Values from experiment

Measurements on Ag2P3 (293 K) yield a density of 4.63 g/cm³.
Measurements on AsS (realgar, natural mineral, specific gravity) yield a density of 3.56 g/cm³.
Measurements on Na2CO3(H2O)10 (85 K) yield a density of 1.4926 g/cm³.
By experiment, one obtains for XeFRuF6 (monoclinic) a density of 3.78 g/cm³.
Measurements on CsMgPO4(H2O)6 (298.55 K) yield a density of 2.43 g/cm³.
By experiment, one obtains for Pr2O3 (Ia-3, bixbyite) a density of 6.34 g/cm³.
By experiment, one obtains for As (R-3m, A7) a density of 5.71 g/cm³.
Measurements on CoSe (hexagonal, 298 K) yield a density of 7.65 g/cm³.
Measurements on K3Na(SO4)2 (P-3m1, aphthitalite) yield a density of 2.702 g/cm³.
By experiment, one obtains for Ba2Si3O8 (Eu-doped) a density of 3.97 g/cm³.
By experiment, one obtains for H2O (ice, 253 K) a density of 0.9193 g/cm³.
Measurements on FeP2 (Pnnm, loellingite, 298 K) yield a density of 5.11 g/cm³.
Measurements on HNa5(Cu4O(B20O32(OH)8))(H2O)32 (I-4) yield a density of 1.63 g/cm³.
By experiment, one obtains for Ca1.344Mn1.284Fe0.44Al1.932Si3O12 (garnet, natural grossular-spessartine solid solution) a density of 3.92 g/cm³.
By experiment, one obtains for Sm (293 K) a density of 7.49 g/cm³.
By experiment, one obtains for MnS (alabandite) a density of 4.054 g/cm³.